Values from experiment

When Re (300 K) is measured, the heat capacity is 25 J/(mol K).
When S is measured, the heat capacity is 24 J/(mol K).
When FeTiO3 (R-3, ilmenite, 298 K) is measured, the heat capacity is 98 J/(mol K).
Researchers measured Sr5Nb4O15 (298.15 K) and found that its heat capacity is 477 J/(mol K).